Laboratory data

When AlSb (zincblende, 298 K) is measured, the electron affinity is 3.64 eV.
When Xe (solid) is measured, the electron affinity is 0.46 eV.
Researchers measured InAs (F-43m, zinc blende) and found that its electron affinity is 5.06 eV.
When Kr (solid) is measured, the electron affinity is 0.3 eV.